Laboratory data

## K (solid at melting point)
Measured results
volume thermal expansion coefficient: 250 10⁻⁶/K

## Al2SiO4F2 (topaz)
Measured results
volume thermal expansion coefficient: 14.9 10⁻⁶/K

## Mn3Al2Si3O12 (Ia-3d, garnet, 298 K)
Measured results
volume thermal expansion coefficient: 20 10⁻⁶/K

## TiO2 (Pbca, brookite, 1173 K)
Measured results
volume thermal expansion coefficient: 24 10⁻⁶/K

## FeS2 (pyrite, 298 K)
Measured results
volume thermal expansion coefficient: 31 10⁻⁶/K

## Cd (solid at melting point)
Measured results
volume thermal expansion coefficient: 126 10⁻⁶/K

## Pb0.7Bi0.3Ti0.85Zn0.15O3 (tetragonal perovskite, 298 to 773 K)
Measured results
volume thermal expansion coefficient: -6 10⁻⁶/K

## Er (P63/mmc, hcp, 297 K)
Measured results
volume thermal expansion coefficient: 36.7 10⁻⁶/K